Values from experiment

According to lab measurements, Be (in the basal plane, 298 K) has a resistivity of 3.13 μΩ cm.